Values from experiment

composition & method & defect level above the valence band [eV] \\
\hline
Ge (acceptor, second ionization level (E2), for Co) & experiment & 0.43 \\
Ge (acceptor, for Au) & experiment & 0.15 \\
Ga2O3 (C2/m, film, β, deep acceptor, ionisation energy, low compensation, for Ga vacancy) & experiment & 1.2 \\
GaP (F-43m, zincblende, acceptor, P site, for Si) & experiment & 0.21 \\
GaAs (hole trap in MESFET near active/buffer layer interface, for Cr) & experiment & 0.91 \\
Si (deep hole trap in Cr-diffused material, for Cr) & experiment & 0.27 \\
Si (for CoB pair) & experiment & 0.46 \\
Si (donor, (+/0), for FeB pair) & experiment & 0.1 \\
GaAs (acceptor, for Cr, 300 K) & experiment & 0.82 \\
GaAs (Cr3+ (3d3) charge state, substitutional on Ga site, for Cr) & experiment & 0.74 \\
Si (iron-related level, not the FeB pair; ion-implanted; approximate, for Fe) & experiment & 0.4 \\
GaAs (acceptor, extrapolated to 0 K, for Cr) & experiment & 0.79 \\